Ca5(PO4)3F (P63/m, at 589 nm, fluorapatite, natural crystal, 0.41% Cl and 1.43% rare earths, in the basal plane) | experimental | refractive index 1.6
ZnCl2 (at 589 nm, greatest principal value) | experimental | refractive index 1.7